composition, source, heat capacity [J/(mol K)]
Se (298 K), experimental, 26
"MgO (mean over the range, 303 to 311 K)", experimental, 39.4